Laboratory data

## C (graphite, 298 K)
Experimental results
standard entropy: 5.8 J/(mol K)

## VF3 (rhombohedral, 298 K)
Experimental results
standard entropy: 96.985 J/(mol K)

## LaBr3 (hexagonal, 298 K)
Experimental results
standard entropy: 182 J/(mol K)

## Mo (298 K)
Experimental results
standard entropy: 28.66 J/(mol K)

## FeF2 (tetragonal, 298 K)
Experimental results
standard entropy: 87 J/(mol K)

## KBr (298 K)
Experimental results
standard entropy: 95.92 J/(mol K)

## K2CrO4 (Pnma, orthorhombic, 298.15 K)
Experimental results
standard entropy: 200 J/(mol K)

## VF4 (298 K)
Experimental results
standard entropy: 121.34 J/(mol K)

## Mg2V2O7 (298 K)
Experimental results
standard entropy: 200.5 J/(mol K)

## Se (hexagonal, 298.15 K)
Experimental results
standard entropy: 42.27 J/(mol K)

## AgCl (298 K)
Experimental results
standard entropy: 96.4 J/(mol K)

## Co2C (298 K)
Experimental results
standard entropy: 74.5 J/(mol K)

## KHF2 (α, 298.15 K)
Experimental results
standard entropy: 104.26 J/(mol K)

## MgB4 (298 K)
Experimental results
standard entropy: 51.9 J/(mol K)

## MgSeO3(H2O)6 (powder, 298.15 K)
Experimental results
standard entropy: 328.5 J/(mol K)

## ZrBr4 (cubic)
Experimental results
standard entropy: 225 J/(mol K)

## RbI (298 K)
Experimental results
standard entropy: 119 J/(mol K)

## SrSO4 (celestite, 298 K)
Experimental results
standard entropy: 121.8 J/(mol K)

## Co(OH)2 (P-3m1, brucite type)
Experimental results
standard entropy: 79 J/(mol K)

## NiO (298 K)
Experimental results
standard entropy: 39 J/(mol K)

## CrF2 (monoclinic)
Experimental results
standard entropy: 84 J/(mol K)

## ReCl3 (298.15 K)
Experimental results
standard entropy: 123.8 J/(mol K)

## Li2CO3 (298.15 K)
Experimental results
standard entropy: 90.17 J/(mol K)

## SeCl4 (298.15 K)
Experimental results
standard entropy: 194.6 J/(mol K)